As measured, Ti0.985Fe0.015 (α^m (martensitic, hexagonal), midpoint of broad transition, about 30% superconducting fraction) is found to have a superconducting temperature of 2.8 K.

Bi2Sr2Ca0.9Y0.1Cu2O8.23 (Bi-2212) was studied experimentally, and its superconducting temperature equals 90 K.

Ti0.05Nb0.95 was studied experimentally, and its superconducting temperature equals 9.4 K.

Tl2Ba2Ca4Cu5O14 (approximate, ideal formula) was studied experimentally, and its superconducting temperature equals 105 K.

As measured, LaPt2Si2 (P4/nmm, polycrystal, CaBe2Ge2 type, approximate) is found to have a superconducting temperature of 1.8 K.

As measured, TaNb2HfZrTi (Im-3m, bcc) is found to have a superconducting temperature of 7.9 K.

Nb3Ge (Pm-3n, A15, tunneling and heat capacity sample) was studied experimentally, and its superconducting temperature equals 20 K.

As measured, Ba(Fe0.94Co0.06)2As2 (optimal electron doping, approximate composition) is found to have a superconducting temperature of 23 K.

As measured, V3As (Pm-3n, A15, highest reported, composition may deviate from 3:1) is found to have a superconducting temperature of 0.2 K.

As measured, Tm2Fe3Si5 (upper critical temperature of reentrant superconductor) is found to have a superconducting temperature of 1.3 K.

As measured, SN (polysulfurnitride (SN)x) is found to have a superconducting temperature of 0.26 K.

TlY0.65Ca0.35Sr2Cu2O7 (maximum over Ca content, Pb-free series) was studied experimentally, and its superconducting temperature equals 85 K.